Experimental results

formula, source, unit cell
"KMgF3 (Pm-3m, cubic perovskite)", measured, a = 3.973 Å